Laboratory data

| composition | isomer shift [mm/s], measured |
|---|---|
| Te (film, relative to CuI; 129I from implanted 129mTe; as-deposited Au/Te/Au/GaAs layer, for I, 4 K) | 1.2 |